[lab-measured] Si (Fd-3m, diamond, light holes, 4 K): hole mass = 0.153 m_e
[lab-measured] In0.73Ga0.27As0.60P0.40 (light holes): hole mass = 0.07 m_e
[lab-measured] Cu2O (cubic): hole mass = 0.58 m_e
[lab-measured] Ga0.47In0.53As (F-43m, zincblende, 298 K): hole mass = 0.4 m_e
[lab-measured] Cu2S (γ): hole mass = 3 m_e
[lab-measured] CuInTe2 (I-42d, chalcopyrite, heavy holes): hole mass = 0.98 m_e
[lab-measured] GaSb (density-of-states): hole mass = 0.39 m_e
[lab-measured] CdTe (heavy holes): hole mass = 0.6 m_e
[lab-measured] GaN (P63mc, wurtzite): hole mass = 1.1 m_e
[lab-measured] InSb (along heavy [111]): hole mass = 0.45 m_e
[lab-measured] InP (heavy holes): hole mass = 0.4 m_e
[lab-measured] PbTe (density-of-states, all valleys, band edge, p-type, 120 K): hole mass = 0.13 m_e